Researchers measured KH2PO4 (constant strain (clamped), along c) and found that its static permittivity is 21.
Researchers measured Al2O3 (R-3c, corundum, natural ruby, Cr-doped, along c, 298 K) and found that its static permittivity is 11.2.
Researchers measured Ba2HoNbO6 (ceramic, microwave frequency) and found that its static permittivity is 38.
Researchers measured InAs (from infrared data, 298 K) and found that its static permittivity is 14.55.
When Ca5Ta2TiO12 (Pnma, ceramic, orthorhombic complex perovskite, at microwave frequency) is measured, the static permittivity is 38.
Researchers measured Fe2O3 (R-3c, hematite, measuring frequency unknown) and found that its static permittivity is 25.
Researchers measured BaTiO3 (film, ALD film over 200 nm thick, annealed at 500 C) and found that its static permittivity is 165.
Researchers measured Pb0.94La0.06Zr0.8Ti0.2O3 (PLZT 6/80/20, nominal composition, 298 K) and found that its static permittivity is 1000.
When PbZr0.55Ti0.45O3 (film, mixed [111]/[100] orientation, metalorganic decomposition film) is measured, the static permittivity is 1080.
When KAlSi3O8 (orthoclase, var. adularia, at radio frequencies, along c) is measured, the static permittivity is 4.5.
When SiO2 (amorphous, film, PECVD from TEOS/O2, undoped (0% F)) is measured, the static permittivity is 4.2.
Researchers measured Na0.95Ca0.05Al1.05Si2.95O8 (albite, at radio frequency) and found that its static permittivity is 5.57.
When Al2O3 (ceramic, at 1 MHz, 99.6% pure, 298 K) is measured, the static permittivity is 9.9.
When BaTiO3 (ceramic, poled, K3 along poling axis, along c, 298 K) is measured, the static permittivity is 1700.
Researchers measured SrSO4 (celestine, at 75 cm wavelength, along a) and found that its static permittivity is 7.7.
Researchers measured Ba3ZnTa2O9 (ceramic, microwave frequency, 1 mol% Mn added) and found that its static permittivity is 30.